Reported measurements

composition & method & band gap [eV] \\
\hline
TiO2 (P42/mnm, rutile, in the basal plane) & experiment & 3.04 \\